compound, source, density [g/cm³]
Ca (printed as specific gravity), experimental, 1.57
AlPO4 (specific gravity), experimental, 2.56
"CaF2 (cubic, 200 K)", experimental, 3.1962
"H2O (P63/mmc, ice Ih, 98 K)", experimental, 0.92
"ZnSO4(H2O)7 (goslarite, 298 K)", experimental, 1.957
YB66 (Fm-3c), experimental, 2.52
"Na6ZnTi4Si8O28(H2O)4 (Pccn, kukisvumite, calculated from cell)", experimental, 2.95
Si (near STP), experimental, 2.3296
"La(CO3)(OH) (C2221, hydroxylbastnäsite)", experimental, 4.64
"Ag3AsS3 (proustite, 293 K)", experimental, 5.6
LuI3 (BiI3 type), experimental, 5.6
"Fe0.95O (wüstite, 293 K)", experimental, 5.745
Fe2O3(SO3)4(H2O)9 (rhomboclase), experimental, 2.2
K3NaFeCl6 (rinneite), experimental, 2.34
"MoTe2 (P63/mmc, 2H (α))", experimental, 7.8
"PbMnTeO6 (kuranakhite, orthorhombic)", experimental, 6.66
NH4HCO3 (298 K), experimental, 1.57
"Na2Mg3Al2Si8O22(OH)2 (C2/m, glaucophane)", experimental, 2.91
ZrB2, experimental, 6.1
Cd(H2PO4)2(H2O)2 (triclinic), experimental, 2.742
"ZnO (zincite, theoretical, from X-ray diffraction, 298 K)", experimental, 5.675
"CrB (orthorhombic, 298 K)", experimental, 6.1
Ti5P3 (crystal or theoretical maximum density), experimental, 4.69
Si3N4 (whisker), experimental, 3.19
CaF2 (theoretical density), experimental, 3.2
"PmCl3 (hexagonal, 298 K)", experimental, 4.23
HgGa2Te4 (tetragonal defect chalcopyrite type), experimental, 6.481
Sr3GaSb3 (theoretical density from unit cell), experimental, 4.92
Ti2O3, experimental, 4.56
Fe (673 K), experimental, 7.67
Lu1.8Y0.2SiO5 (Ce-doped), experimental, 7.1
ZnCO3 (hexagonal), experimental, 4.434